{"formula": "Ru0.5Pd0.5Sb3 (Im-3, 1.2e+20 carriers per cm³, skutterudite, p-type, 298 K)", "source": "experimental", "hole mobility [cm²/(V s)]": 35}
{"formula": "PbTe (1.6e+18 carriers per cm³, undoped, p-type, Hall, 300 K)", "source": "experimental", "hole mobility [cm²/(V s)]": 1000}